Values from experiment

Experiment gives Pb0.7In0.3Sr2Y0.2Ca0.8Cu2O7 a superconducting temperature of 54 K.
Experiment gives V3Au (Pm-3n, A15, after low-temperature ordering anneal) a superconducting temperature of 2.98 K.